Experimental results

- Cu (polycrystal, wrought, annealed at 500 C): Young's modulus (lab-measured) 117 GPa
- Ti (polycrystal, texture-free, annealed, unalloyed, 298 K): Young's modulus (lab-measured) 111.8 GPa
- V (isotropic aggregate, 293 K): Young's modulus (lab-measured) 128 GPa
- Fe (polycrystal, α): Young's modulus (lab-measured) 205.94 GPa
- Al2O3 (R-3c, corundum): Young's modulus (lab-measured) 402 GPa
- Al (polycrystal, randomly oriented grains): Young's modulus (lab-measured) 70 GPa
- MoSi2: Young's modulus (lab-measured) 407 GPa
- Al2O3 (ceramic, 99.9% Al2O3, translucent): Young's modulus (lab-measured) 390 GPa
- Cu (typical approximate value, possibly cold-worked): Young's modulus (lab-measured) 124 GPa
- Al6Si2O13 (ceramic, mullite, sample density 2.77 g/cm3, not fully dense, 1073 K): Young's modulus (lab-measured) 102 GPa
- KMg3AlSi3O10(OH)2 (phlogopite, natural mineral, Slyudyanka): Young's modulus (lab-measured) 66.8 GPa
- SiO2 (P42/mnm, stishovite, isotropic aggregate average from single-crystal elastic constants, 298 K): Young's modulus (lab-measured) 536.16 GPa